Values from experiment

| compound | bond length [Å], experimental |
|---|---|
| Co (β, fcc, for Co-Co) | 2.511 |
| NbO2 (tetragonal rutile superstructure, shorter of two alternating metal-metal distances along chain, for Nb-Nb) | 2.71 |
| NH4Al2Br7 (mean terminal bond in M2X7 anion, for Al-Br) | 2.27 |
| OsSe2 (Pa-3, pyrite, for Os-Se) | 2.47 |
| ReP4 (orthorhombic, average, P atoms with two P neighbours, for P-P) | 2.211 |
| TcOF4 (P63/m, trimeric form, for Tc-O) | 1.66 |
| CdF2 (for Cd-F) | 2.32 |
| H2O (ice I, for O-H, 100 K) | 1.01 |
| HoB12 (Fm-3m, powder, UB12 type, for Ho-B) | 2.792 |
| SN (P21/c, polymeric (SN)x, shorter of two intrachain bonds, for S-N) | 1.593 |
| CeO2 (for Ce-O, 300 K) | 2.33 |
| Na (for Na-Na) | 3.66 |
| BeS (four-coordinate structure, for Be-S) | 2.1 |
| Zn3(VO4)2(H2O)3 (P-6, for Zn-O) | 1.989 |
| Na1.72Al10.66Li0.30O17 (R-3m, beta″ alumina, mean, octahedral Al(1) site, for Al-O) | 1.91 |
| ZrSe3 (P21/m, ZrSe3 type, monoclinic, shortest metal-anion distance, for Zr-Se) | 2.707 |